Measured properties

## Au (Fm-3m, fcc, approximate, calorimetric)
Lab-measured results
Debye temperature: 170 K